## SiO2 (quartz, left-handed)
Experimental results
piezoelectric coefficient d14: -0.73 pC/N

## KH2PO4
Experimental results
piezoelectric coefficient d14: 1.3 pC/N

## RbH2PO4 (I-42d, tetragonal (paraelectric, phase III), 298 K)
Experimental results
piezoelectric coefficient d14: 3 pC/N

## SiO2 (β-quartz, 857 to 899 K)
Experimental results
piezoelectric coefficient d14: -1.9 pC/N

## SiO2 (quartz)
Experimental results
piezoelectric coefficient d14: 0.7 pC/N